{"formula": "YFe11Ti (I4/mmm, ThMn12 type)", "source": "measured", "magnetic order": "ferromagnetic"}
{"formula": "GdOs2Si2", "source": "measured", "magnetic order": "antiferromagnetic"}
{"formula": "NdOs2Si2", "source": "measured", "magnetic order": "ferromagnetic"}
{"formula": "SmBa2Cu3O7 (rare-earth moment ordering, oxygen content near 7)", "source": "measured", "magnetic order": "antiferromagnetic"}
{"formula": "LaFe4As12 (polycrystal, filled skutterudite)", "source": "measured", "magnetic order": "ferromagnetic"}
{"formula": "Pr0.333Sr0.667FeO3 (perovskite)", "source": "measured", "magnetic order": "antiferromagnetic"}
{"formula": "V7O13 (doped with 1 at.% 57Fe, 4.2 K)", "source": "measured", "magnetic order": "antiferromagnetic"}
{"formula": "Ni0.840P0.160 (amorphous, weak homogeneous ferromagnet)", "source": "measured", "magnetic order": "ferromagnetic"}